Laboratory data

| composition | unit cell, lab-measured |
|---|---|
| NaCa2Cu2(VO4)3 (Ia-3d, garnet) | a = 12.42 Å |
| Na3B3O4(OH)4 (293 K) | a = 12.83 Å, b = 7.73 Å, c = 6.97 Å |
| DyBa2Cu3O6.82 (orthorhombic 123) | a = 3.83 Å, b = 3.89 Å, c = 11.67 Å |
| Pb6Sb14S27 (P63, 298 K) | a = 22.15 Å, c = 4.33 Å |
| Gd2Cl2C2 | a = 6.95 Å, b = 3.78 Å, c = 9.36 Å |
| (K2S2O3)3(H2O) | a = 9.39 Å, b = 6.01 Å, c = 30.98 Å |
| NdFe11Ti (I4/mmm, polycrystal, ThMn12 type, as-cast, in multiphase ingot) | a = 8.59 Å, c = 4.8 Å |
| Sr(Mg0.5W0.5)O3 (Fm-3m, (NH4)3FeF6 type) | a = 7.9 Å |
| Pb(Lu0.5Nb0.5)O3 (perovskite, monoclinic) | a = 4.15 Å |
| CuAlSe2 (I-42d, chalcopyrite, 300 K) | a = 5.6 Å |
| Po (cubic) | a = 3.36 Å |
| Fe1.5Cr1.5O4 (Fd-3m, spinel, 298 K) | a = 8.4 Å |
| PtTe2 (P-3m1, CdI2 type, 864 K) | a = 4.04 Å, c = 5.3 Å |
| SnNb2Se5 (powder, nominal composition) | c = 37.05 Å |
| KAl0.947Fe0.053Si2O6 (leucite, tetragonal, synthesised at 650 °C, 2 kb; nominal composition) | a = 13.09 Å, c = 13.78 Å |
| AuGeAs (NiP2 type) | a = 7.11 Å, b = 6.34 Å, c = 6.84 Å |
| MgO (rock salt) | a = 4.21 Å |
| Sr3NiRhO6 (R-3c, K4CdCl6 type) | a = 9.6 Å, c = 11.06 Å |
| NiFeF5(H2O)7 (powder, triclinic, 298 K) | a = 6.51 Å, b = 8.94 Å, c = 10.43 Å |
| La1.9Sr0.1CuO4 (powder) | a = 3.78 Å, c = 13.2 Å |
| LaRu2 (cubic Laves phase) | a = 7.7 Å |
| CdIn2Se4 (P-42m, pseudocubic) | a = 5.82 Å |
| Na6MnCl8 (Fm-3m, powder, Mg6MnO8 type, 300 K) | a = 11.23 Å |
| K3Bi (P63/mmc, Na3As type) | a = 6.19 Å |
| Bi2Mo3O12 (α) | a = 7.72 Å, b = 11.52 Å, c = 11.98 Å |
| SiC (P63mc, 4H) | a = 3.07 Å |
| Yb2Ru2O7 (Fd-3m, pyrochlore) | a = 10.09 Å |
| Al5(PO4)(SO4)(OH)10(H2O)8 (hotsonite, triclinic) | a = 11.29 Å |
| La3Rh | a = 15.01 Å, b = 10.5 Å, c = 13.34 Å |
| CaMgSiO4 (monticellite, chromium-doped) | a = 6.36 Å, b = 4.82 Å, c = 11.04 Å |
| CuGa2O4 (Fd-3m, spinel) | a = 8.3 Å |
| Nb5Si3 (I4/mcm, α, Cr5B3 type (D8l)) | a = 6.57 Å, c = 11.88 Å |